## Er (helical basal-plane component of conical spiral structure, not total moment, for Er, in the basal plane, 4.2 K)
Measured results
ordered moment: 4.3 μB

## FeMnAs (P4/nmm, tetragonal, for Fe, 290 K)
Measured results
ordered moment: 0.2 μB

## UOS (P4/nmm, for U, 4.2 K)
Measured results
ordered moment: 1.9 μB

## Fe2O3 (R-3c, hematite (alpha, corundum structure), for Fe)
Measured results
ordered moment: 4.9 μB

## DyBa2Cu4O8 (powder, saturation, for Dy, along c)
Measured results
ordered moment: 5.9 μB

## Mn3Zn0.96N (polycrystal, antiperovskite, M_NTE phase, for Mn, 180 K)
Measured results
ordered moment: 2.5 μB

## DyPd2Si2 (helicoidal magnetic order, for Dy, 2 K)
Measured results
ordered moment: 9.6 μB

## Mn3Ge (I4/mmm, D0_22, 4d site (MnII), c-axis moment, for Mn, along c)
Measured results
ordered moment: 1.9 μB

## NaFeAs (approximate value, collinear antiferromagnetic state, for Fe)
Measured results
ordered moment: 0.32 μB

## CaFe2As2 (orthorhombic, approximate, for Fe)
Measured results
ordered moment: 0.81 μB

## CoCl2(H2O)2 (deuterated, for Co, along [010])
Measured results
ordered moment: 2.8 μB

## NiS (P63/mmc, B8 (NiAs type), at 0 K, for Ni)
Measured results
ordered moment: 1.5 μB

## LaCo12B6 (R-3m, 18h site, conical structure, for Co, 2 K)
Measured results
ordered moment: 0.84 μB

## Fe (γ (fcc), precipitates in fcc copper, 1.5-4.6 K, for Fe)
Measured results
ordered moment: 0.7 μB

## Mn3NiN (Pm-3m, cubic, for Mn, 77 K)
Measured results
ordered moment: 0.98 μB

## FePd3 (Pm-3m, powder, AuCu3 type, partially ordered, 12% Pd on Fe sites, for Fe, 296 K)
Measured results
ordered moment: 2.3 μB